| compound | density [g/cm³], measured |
|---|---|
| CdS (hawleyite) | 4.8 |
| Na2CO3(H2O)10 (specific gravity relative to water) | 1.5 |